Reported measurements

composition, source, volume thermal expansion coefficient [10⁻⁶/K]
Cu (103 K), experimental, 31.2
"Mg2SiO4 (polycrystal, spinel)", experimental, 19
HI (4.2 to 180 K), experimental, 500
"SiO2 (stishovite, 673 K)", experimental, 22
"CdI2 (P-3m1, CdI2 type)", experimental, 107
"CaSiO3 (pseudo-wollastonite, 1073 K)", experimental, 36
"S8 (S8 molecular crystal, at about 0.9 of melting temperature)", experimental, 240
KCl (273 to 373 K), experimental, 109.4
CsF (298 K), experimental, 105
"Zr (α, 473 K)", experimental, 21.02
"Br (solid, 0 to 79 K)", experimental, 200
"Mg2SiO4 (Fd-3m, γ, spinel, 297 to 1023 K)", experimental, 18.9